composition, source, activation energy of diffusion [eV]
"Cu (at 4% Al, for Al)", experimental, 1.7129
"GaAs (F-43m, zincblende, for Ag)", experimental, 2.27
"Si (interstitial contribution to self-diffusion (D_I C_I* product), for Si)", experimental, 4.95
GaAs (for Al), experimental, 4.3
"Au (lattice self-diffusion, approximate value, for Au)", experimental, 1.7
"Cu (fcc, for T, 720 to 1200 K)", experimental, 0.378
"Au (Fm-3m, fcc, lattice self-diffusion, for Au)", experimental, 1.76
"Cu (bulk (lattice) self-diffusion, for Cu)", experimental, 2.1
"InSb (for In, 673 to 773 K)", experimental, 1.45
"InP (for Zn, 1023 to 1173 K)", experimental, 0.3
"Fe (gamma (fcc), for C)", experimental, 1.5339
"Nb (H dissolved in Nb (Nb-H system); slower decrease than Arrhenius at low temperature, for H)", experimental, 0.11
"AgBr (undoped crystal, Arrhenius region, for Cu, 343 to 673 K)", experimental, 0.455
"Cu0.68Zn0.32 (polycrystal, α, nonporous brass; 32% Zn, for Ni, 923 to 1123 K)", experimental, 1.6912
"AgCl (for Sr, 528 to 671 K)", experimental, 0.98
"Si (singly negative vacancy component, for As)", experimental, 4.05